- Hf (P63/mmc, hcp): Young's modulus (lab-measured) 137.88 GPa
- Al (Fm-3m, fcc, 99.996 mass% purity): Young's modulus (lab-measured) 70.6 GPa